Values from experiment

## CuIO3(OH) (at 589 nm, salesite, single value)
Experimental results
refractive index: 2.1